{"formula": "AlPO4(H2O)2 (at 589 nm, variscite, mean index)", "source": "measured", "refractive index": 1.58}
{"formula": "Si (at 4000 nm)", "source": "measured", "refractive index": 3.43}